Values from experiment

Task: give the experimental result for InP (approximate).
Answer: hole mass 0.4 m_e

Q: What hole mass has been measured for GaSb (light holes, 300 K)?
A: 0.06 m_e.

Task: give the experimental result for PbTe (density-of-states, at Fermi level, p-type, approximate, 25 K).
Answer: hole mass 0.19 m_e

Task: give the experimental result for SiC (6H, density-of-states, 300 K).
Answer: hole mass 1 m_e

Task: give the experimental result for CdTe (along [100], heavy holes).
Answer: hole mass 0.72 m_e

Task: give the experimental result for Sn (gray tin, Gamma7 band).
Answer: hole mass 0.058 m_e

Q: What hole mass has been measured for CdS (density-of-states)?
A: 0.8 m_e.

Q: What hole mass has been measured for ZnSe (heavy holes)?
A: 0.8 m_e.

Q: What hole mass has been measured for Te (transverse mass, p-type extrinsic samples, ellipsoidal band model, in the basal plane, 77 K)?
A: 0.15 m_e.

Q: What hole mass has been measured for ZnS (F-43m, zincblende, 300 K)?
A: 0.59 m_e.

Q: What hole mass has been measured for PbTe (band curvature mass, multivalley, transverse, 298 K)?
A: 0.02 m_e.

Task: give the experimental result for Ge (Fd-3m, diamond, 300 K).
Answer: hole mass 0.3 m_e

Task: give the experimental result for Bi2Te3 (band curvature, longitudinal, 298 K).
Answer: hole mass 0.207 m_e

Q: What hole mass has been measured for Cu2S (9.2e+18 carriers per cm³, Cd doped, 300 K)?
A: 1.65 m_e.

Q: What hole mass has been measured for InSb (average over directions, light holes)?
A: 0.015 m_e.

Task: give the experimental result for CuGaSe2 (I-42d, chalcopyrite).
Answer: hole mass 1.2 m_e